Values from experiment

compound & method & elastic constant C12 [GPa] \\
\hline
Sr8Ga16Ge30 (clathrate, 298 K) & experiment & 41 \\
LiTaO3 (constant field, 298 K) & experiment & 47 \\
Y3Al5O12 (garnet, 300 K) & experiment & 111.2 \\
Ca3Al2Si3O12 (grossular garnet, 300 K) & experiment & 92.2 \\
KF (Fm-3m, NaCl type, 300 K) & experiment & 16 \\
Ge (Fd-3m, diamond, 298 K) & experiment & 48.26 \\
FeS2 & experiment & 31 \\
KI (extrapolated to 0 K, 0 K) & experiment & 2.2 \\
MgSiO3 (protoenstatite, 298 K) & experiment & 76 \\
ZnO (hexagonal, 293 K) & experiment & 111.7 \\
CdTe & experiment & 36.1 \\
Dy (P63/mmc, α, hcp, adiabatic, 298 K) & experiment & 26.16 \\
(ZrO2)0.8792(Y2O3)0.1208 (cubic, 973 K) & experiment & 86.8 \\
Ge & experiment & 48.2 \\
SiO2 (α quartz) & experiment & 7 \\
Mg2SiO4 (forsterite, 298 K) & experiment & 63.9 \\